{"formula": "Mn1.11Al0.89 (τ, tetragonal, metastable phase, 72 wt% Mn)", "source": "experimental", "density [g/cm³]": 5.2}
{"formula": "CaFe4O7 (monoclinic)", "source": "experimental", "density [g/cm³]": 4.44}